## Mo (polycrystal, partly recrystallized sheet, 200 K)
Experimental results
Young's modulus: 328 GPa